## U (298 K)
Measured results
linear thermal expansion coefficient: 12 10⁻⁶/K

## Al2O3 (hexagonal, along c)
Measured results
linear thermal expansion coefficient: 7.15 10⁻⁶/K